Experimental results

formula, source, unit cell
SeS2N2Cl2, lab-measured, "a = 10.45 Å, b = 9.26 Å, c = 13.53 Å"
"Ca8.4Mn1.1Fe0.5(PO4)6(OH)2 (P63/m, H5_7 type)", lab-measured, "a = 9.56 Å, c = 6.74 Å"
"Bi2K (Fd-3m, C15)", lab-measured, a = 9.5 Å
(NH4)6P6O18(NH4I)(H2O), lab-measured, "a = 14.96 Å, b = 24.82 Å, c = 6.71 Å"
"PmF3 (hexagonal, small hexagonal subcell)", lab-measured, a = 4.02 Å
"Yb (α, fcc)", lab-measured, a = 5.48 Å
"TiS1.3Se0.7 (P-3m1, CdI2 type)", lab-measured, "a = 3.44 Å, c = 5.82 Å"
"CuFeO2 (R-3m, delafossite)", lab-measured, "a = 3.03 Å, c = 17.13 Å"
"Fe1.5Cr0.2 (Pm-3m, chromferide)", lab-measured, a = 2.86 Å
"Ti6Sn5 (α, Nb6Sn5 type)", lab-measured, "a = 16.93 Å, b = 9.14 Å, c = 5.74 Å"
FeO (Fm-3m), lab-measured, a = 4.33 Å
Bi2Sr2Ca2Cu3O10, lab-measured, "a = 5.42 Å, b = 5.41 Å, c = 37.01 Å"
"ZrC0.70 (fcc, arc-melted, 8.4 wt% C, <0.2 wt% O)", lab-measured, a = 4.7 Å
RbBr, lab-measured, a = 6.85 Å
"Be (Im-3m, bcc, high-temperature allotrope)", lab-measured, a = 2.55 Å
Fe2Al2(UO2)2(PO4)4(SO4)(OH)2(H2O)18 (coconinoite), lab-measured, "a = 12.5 Å, b = 12.97 Å, c = 23 Å"
"CsZnYbS3 (orthorhombic, 153 K)", lab-measured, "a = 3.95 Å, b = 15.28 Å, c = 10.44 Å"
"Ti5O9 (triclinic, 298 K)", lab-measured, b = 7.13 Å
"Dy2S3 (I-43d, γ, Th3P4-defect structure)", lab-measured, a = 8.29 Å
Sm2Fe17C2.2, lab-measured, "a = 8.75 Å, c = 12.57 Å"
"MgY (Pm-3m, CsCl type)", lab-measured, a = 3.76 Å
"Ca1.05Mg0.27Fe0.63Mn0.05(CO3)2 (R-3, ankerite)", lab-measured, "a = 4.83 Å, c = 16.17 Å"
"Er0.4Pr1.6Co13Mn3Fe (R-3m, Th2Zn17 type)", lab-measured, "a = 8.48 Å, c = 12.41 Å"
Pu (β), lab-measured, "a = 9.28 Å, b = 10.46 Å, c = 7.86 Å"
"TeO2 (tellurite, orthorhombic)", lab-measured, "a = 5.61 Å, b = 12.03 Å, c = 5.46 Å"
SiC (cubic), lab-measured, a = 4.36 Å
AlPO4 (berlinite (trigonal)), lab-measured, a = 4.94 Å
"YCo12B6 (R-3m, SrNi12B6 type, 298 K)", lab-measured, a = 9.44 Å
"Mn (Fm-3m, γ, A1 (fcc), phase stable 1100-1138 C)", lab-measured, a = 3.86 Å
Ca2Mg(AsO4)2(H2O)2 (talmessite), lab-measured, "a = 5.87 Å, b = 6.94 Å, c = 5.54 Å"
"Ti3Sn (P63/mmc, D0_19, Ni3Sn type)", lab-measured, "a = 5.92 Å, c = 4.76 Å"
"Cd (P63/mmc, hcp, 298 K)", lab-measured, "a = 2.98 Å, c = 5.62 Å"